{"formula": "Pb (273 to 373 K)", "source": "experimental", "linear thermal expansion coefficient [10⁻⁶/K]": 28.3}
{"formula": "Ta (20 K)", "source": "experimental", "linear thermal expansion coefficient [10⁻⁶/K]": 0.32}
{"formula": "InP", "source": "experimental", "linear thermal expansion coefficient [10⁻⁶/K]": 4.36}
{"formula": "Mn2CoO4 (spinel)", "source": "experimental", "linear thermal expansion coefficient [10⁻⁶/K]": 7}
{"formula": "KI (cubic, temperature range uncertain)", "source": "experimental", "linear thermal expansion coefficient [10⁻⁶/K]": 37.8}
{"formula": "Au0.798Pt0.202 (composition converted from wt%, 373 K)", "source": "experimental", "linear thermal expansion coefficient [10⁻⁶/K]": 10.84}
{"formula": "Ni0.776Cr0.224 (20.4 wt% Cr, 293 to 1273 K)", "source": "experimental", "linear thermal expansion coefficient [10⁻⁶/K]": 17.2}
{"formula": "Cu0.805Zn0.195 (α (fcc), 80-20 brass by weight, 293 to 473 K)", "source": "experimental", "linear thermal expansion coefficient [10⁻⁶/K]": 19}
{"formula": "Zr2P2WO12 (ceramic)", "source": "experimental", "linear thermal expansion coefficient [10⁻⁶/K]": -3.4}
{"formula": "Au (Fm-3m, cubic close packed, 298 to 773 K)", "source": "experimental", "linear thermal expansion coefficient [10⁻⁶/K]": 15.35}
{"formula": "TaC (298 to 1273 K)", "source": "experimental", "linear thermal expansion coefficient [10⁻⁶/K]": 6.67}
{"formula": "Al5Fe2 (1200 K)", "source": "experimental", "linear thermal expansion coefficient [10⁻⁶/K]": 23.6}
{"formula": "SrMo0.5V0.5O3 (perovskite, oxygen-deficient, in air, 773 to 1173 K)", "source": "experimental", "linear thermal expansion coefficient [10⁻⁶/K]": 15.4}
{"formula": "KMg3(Si3Al)O10F2 (fluor-phlogopite, mean, above 400 C, along a)", "source": "experimental", "linear thermal expansion coefficient [10⁻⁶/K]": 6.2}
{"formula": "Gd2O3 (293 K)", "source": "experimental", "linear thermal expansion coefficient [10⁻⁶/K]": 6.6}
{"formula": "Pu (β, 388 to 473 K)", "source": "experimental", "linear thermal expansion coefficient [10⁻⁶/K]": 50}
{"formula": "UO2 (673 to 1073 K)", "source": "experimental", "linear thermal expansion coefficient [10⁻⁶/K]": 10.8}
{"formula": "SiC (ceramic, mean)", "source": "experimental", "linear thermal expansion coefficient [10⁻⁶/K]": 4.4}
{"formula": "Nb (Im-3m, bcc, 291 to 773 K)", "source": "experimental", "linear thermal expansion coefficient [10⁻⁶/K]": 7.47}
{"formula": "InAs (cubic)", "source": "experimental", "linear thermal expansion coefficient [10⁻⁶/K]": 4.4}
{"formula": "Nb4AlC3 (polycrystal, 413 MAX phase)", "source": "experimental", "linear thermal expansion coefficient [10⁻⁶/K]": 7.2}
{"formula": "U (α, along b, 150 K)", "source": "experimental", "linear thermal expansion coefficient [10⁻⁶/K]": 1.3}
{"formula": "ZnF2 (P42/mnm, rutile, along c, 298 K)", "source": "experimental", "linear thermal expansion coefficient [10⁻⁶/K]": 11.6}
{"formula": "Bi4Ti3O12 (approximate, along c)", "source": "experimental", "linear thermal expansion coefficient [10⁻⁶/K]": 14}